Values from experiment

formula, source, heat capacity [cal/(mol K)]
Cr2N, measured, 15.79